Measured properties

Task: give the experimental result for CrS.
Answer: melting point 1567 °C

Task: give the experimental result for Pb4SiO6 (γ).
Answer: melting point 727 °C

Task: give the experimental result for SiO2 (high cristobalite).
Answer: melting point 1710 °C

Q: What melting point has been measured for Na2HPO4(H2O)12 (incongruent, to heptahydrate)?
A: 36 °C.

Q: What melting point has been measured for Cr2O3?
A: 2435 °C.

Q: What melting point has been measured for Sc (β)?
A: 1541 °C.

Q: What melting point has been measured for Ir3Ta (Pm-3m, L1_2)?
A: 2450 °C.

Q: What melting point has been measured for Tl3BiCl6?
A: 413 °C.

Task: give the experimental result for Th (β).
Answer: melting point 1750 °C

Task: give the experimental result for Tl2S3 (in N2; solid described as amorphous).
Answer: melting point 260 °C

Q: What melting point has been measured for TaC?
A: 3915 °C.

Task: give the experimental result for Tb.
Answer: melting point 1368 °C

Q: What melting point has been measured for Pr2O3?
A: 2250 °C.

Q: What melting point has been measured for TiB (Pnma, FeB type, incongruent (peritectic))?
A: 2180 °C.

Q: What melting point has been measured for NiS (congruent)?
A: 992 °C.

Task: give the experimental result for Eu2O3.
Answer: melting point 2350 °C

Task: give the experimental result for Ta4HfC5.
Answer: melting point 3942 °C

Task: give the experimental result for P4S10 (congruent).
Answer: melting point 288 °C

Q: What melting point has been measured for ZrSi2 (orthorhombic)?
A: 1620 °C.

Q: What melting point has been measured for P (white (colourless))?
A: 44 °C.

Q: What melting point has been measured for TlV(SO4)2(H2O)12 (cubic alum, melts in its water of crystallization)?
A: 48 °C.

Task: give the experimental result for Li.
Answer: melting point 179.1 °C

Q: What melting point has been measured for Mo2Zr (incongruent)?
A: 1890 °C.

Task: give the experimental result for ZnGeP2 (I-42d, chalcopyrite).
Answer: melting point 992 °C

Task: give the experimental result for N2H4 (solid).
Answer: melting point 1.7 °C

Q: What melting point has been measured for Pt2Si?
A: 1100 °C.

Task: give the experimental result for LiAl.
Answer: melting point 700 °C

Task: give the experimental result for MoOCl3.
Answer: melting point 295 °C

Q: What melting point has been measured for Al?
A: 657.1 °C.

Q: What melting point has been measured for Rb2CrO4?
A: 994 °C.

Q: What melting point has been measured for LaTe (Fm-3m, NaCl type)?
A: 1720 °C.

Task: give the experimental result for La2Zr2O7 (nominal composition, may be nonstoichiometric).
Answer: melting point 2300 °C